compound, source, refractive index
"BaTiO3 (cubic, above 130 C)", measured, 2.4
"K2Mg(SO4)2(H2O)6 (P21/c, at 589 nm, picromerite, greatest principal value)", measured, 1.5
"CaMnSi2O6 (at 589 nm, johannsenite, middle principal value)", measured, 1.7
"NaCaB5O9(H2O)5 (at 589 nm, probertite, greatest principal value)", measured, 1.5
"KAlSi3O8 (at 589 nm, sanidine, middle principal value)", measured, 1.5
"SiO2 (amorphous, at 589 nm, quartz amorphised by shock wave)", measured, 1.5
CdGeAs2 (along c), measured, 3.6
"K2Si2O5 (at 589 nm, orthorhombic, greatest principal value)", measured, 1.5